Values from experiment

Experiment gives Cu (approximate value, 293 K) a heat capacity of 24.5 J/(mol K).